Values from experiment

KNiF3 (perovskite) by measurement -> Néel temperature 245 K
ErSb (film, epitaxial film) by measurement -> Néel temperature 4.4 K
Fe2O3 (R-3c, α, hematite, corundum structure) by measurement -> Néel temperature 955 K
TmS by measurement -> Néel temperature 5.2 K
Cr (bcc) by measurement -> Néel temperature 313 K
RbCoCl3 (57Fe-doped, upper transition) by measurement -> Néel temperature 28 K
MnO by measurement -> Néel temperature 115.9 K
SrFeO2.84 by measurement -> Néel temperature 80 K
V2O3 by measurement -> Néel temperature 170 K
PdCrO2 (delafossite) by measurement -> Néel temperature 37.5 K
TbVO4 (zircon type (orthorhombic below Jahn-Teller transition)) by measurement -> Néel temperature 0.6 K
NiSb2O4 by measurement -> Néel temperature 47 K
Tb (hcp) by measurement -> Néel temperature 229 K
BaNi2(VO4)2 (R-3, approximate) by measurement -> Néel temperature 50 K
Mn2PO4F by measurement -> Néel temperature 15 K
Ba2CoGe2O7 by measurement -> Néel temperature 6.7 K
Tb0.6Y0.4 by measurement -> Néel temperature 169 K
La2CuO4 (powder, orthorhombic, onset, heat-treated 950 C, oxygen-deficient) by measurement -> Néel temperature 250 K
RbFeCl3 (three-dimensional ordering of linear chain compound) by measurement -> Néel temperature 2.55 K
HoNi2Ge2 by measurement -> Néel temperature 6 K
CeTiO3 (Pnma, orthorhombic) by measurement -> Néel temperature 116 K
NpC (NaCl type, ferromagnetic below 220 K) by measurement -> Néel temperature 310 K
LaMnO3 (orthorhombically distorted perovskite, approximate, under 5% Mn4+) by measurement -> Néel temperature 150 K
Pr0.65Ca0.35MnO3 (approximate; charge-ordered below about 200 K) by measurement -> Néel temperature 140 K
MnSO4(H2O) by measurement -> Néel temperature 15.8 K
Fe2TeO6 (P42/mnm, trirutile) by measurement -> Néel temperature 218 K
CoGeO3 (Pbca) by measurement -> Néel temperature 31 K
CuFeCl4 by measurement -> Néel temperature 21.7 K
DyNiGe (Pnma, TiNiSi type) by measurement -> Néel temperature 6 K
Fe0.6Zn0.4F2 (substrate of Fe/Ag heterostructure) by measurement -> Néel temperature 46.9 K
ErFe8Mn4 (I4/mmm, ThMn12 type, Mn-Mn order, coexists with ferromagnetic order, in 50 Oe) by measurement -> Néel temperature 163 K
Er2Ti2O7 by measurement -> Néel temperature 1.25 K